Values from experiment

formula	monoclinic angle β (lab-measured) [°]
Sn4SI6 (monoclinic)	93.42
YbK(PO3)4 (type V)	96.36
Ca(H3O)2(UO2)2(SiO4)2(H2O)2 (uranophane)	97.55
Hg3S2ClI (monoclinic)	130.17
Ag2HgS2 (imiterite)	107.12
Eu2GeS4 (α, monoclinic, 298 K)	108.19
Mg(AsO3OH)(H2O)7 (rösslerite)	95.15
O (α, phase stable below -243.3 C)	132.53
Cs0.33MoO3	94.4
KHCO3 (P21/a setting, 301 K)	104.64
Sr2(VO)(VO4)2 (monoclinic, I2/a setting)	115.82
Li2Te2O5 (α)	110.13
Gd2SiO5	107.14
Li2ZnSiO4 (monoclinic P21/n)	90.51
CaAl2Si3O10(H2O)3 (scolecite)	91
TaPO5 (powder, β)	120.42